Laboratory data

Q: What static permittivity has been measured for LiGaO2 (orthorhombic, clamped, along a)?
A: 7.

Q: What static permittivity has been measured for BaTi4O9 (ceramic, microwave, about 11 GHz)?
A: 38.

Q: What static permittivity has been measured for AgBr (at 2 MHz)?
A: 13.1.

Task: give the experimental result for BaTiO3 (ceramic, perovskite, poled ceramic).
Answer: static permittivity 1200

Q: What static permittivity has been measured for KH2PO4 (along c)?
A: 21.8.

Q: What static permittivity has been measured for C (diamond, hundreds of MHz to tens of GHz)?
A: 5.7.

Q: What static permittivity has been measured for CaF2 (Fm-3m, fluorite, 303 K)?
A: 6.64.

Task: give the experimental result for Pb0.88La0.12(Zr0.65Ti0.35)0.97O3 (ceramic).
Answer: static permittivity 2200